HoBa2Cu4O8 (powder, Ho ordering, finite c correlation length) | experimental | magnetic order antiferromagnetic
Tb (low temperature; antiferromagnetic at higher temperature) | experimental | magnetic order ferromagnetic
Lu2Fe14B (P42/mnm, 77 K) | experimental | magnetic order ferromagnetic
La0.49Gd0.21Ca0.3MnO3 (Pnma, ceramic) | experimental | magnetic order ferromagnetic